formula	Vickers hardness (lab-measured) [kgf/mm²]
W5Si3	770
Ta (Im-3m, polycrystal, bcc, recrystallized)	90
Si3N4 (ceramic, commercial HIPed ceramic)	1550
TiB2 (VHN50)	3370
SiC (ceramic, sintered, HV 0.2 load, 295 K)	2840
WC ((1010) face, hexagonal, 50 kg load)	1300
VC (approximate, carbide in tool steel)	2800
Si3N4 (ceramic, commercial dense grade)	1800
Mo0.9937Ir0.0063 (411 K)	184
SiC (polycrystal)	3300
Ag4TeS (cervelleite, 10 g load)	26
W ((100) face, 200 g load, zone melted)	349
Al2O3 (ceramic, α, >99.7% pure, grain size 3.6 um)	2400
Ir (99.93% Ir, vacuum annealed 1.5 h at 2000 C, 473 K)	161
WC (HV1, mean value)	2400
W2C (hcp metal sublattice)	3000
Co44Mo36C20 (amorphous, 298 K)	1190
PbZr0.52Ti0.48O3 (ceramic, conventionally sintered bulk)	350
Pd (pure, annealed at 800 C)	37
TiN (film, commercial PVD hard coating, HV0.05 load)	2300
VSi2 (HV 0.10 (0.1 kgf load))	1090
PdBi2 (C2/m, froodite, 25 g load)	84
Al2O3 (film, plasma-sprayed coating, 6.5% porosity, 0.05 kgf load)	1252
Ca0.07Ba0.23Co3.95Ni0.05Sb12 (Im-3, polycrystal, filled skutterudite, 96% dense, ball milled and hot pressed, 298 K)	495
Rh (293 K)	127
FeB (microhardness of phase grains in Fe-B alloy)	1950
Ca5(PO4)3OH (ceramic, hydroxyapatite, typical value, medical grade ceramic)	500
Pt0.678Rh0.322 (298 K)	110
Ag2Te (hessite, natural mineral, 100 g load)	33
Cu (fcc, annealed)	50
Ce (Fm-3m, γ, fcc, 298 K)	24
Pt0.9665In0.0335 (polycrystal, solution treated and water quenched)	118